RbBr (Fm-3m, rock salt, Hill average of measured single-crystal constants, 300 K) was studied experimentally, and its Poisson's ratio equals 0.301. Fe2O3 (R-3c, polycrystal, hematite, 298 K) was studied experimentally, and its Poisson's ratio equals 0.308. As measured, W (polycrystal, 298 K) is found to have a Poisson's ratio of 0.27. As measured, KAlSi3O8 (orthoclase) is found to have a Poisson's ratio of 0.29. Ho was studied experimentally, and its Poisson's ratio equals 0.255. As measured, Rb (bcc) is found to have a Poisson's ratio of 0.356. As measured, SiO2 (amorphous, 298 K) is found to have a Poisson's ratio of 0.168. MgO (polycrystal, cubic, polycrystal average from single-crystal data, 293 K) was studied experimentally, and its Poisson's ratio equals 0.175.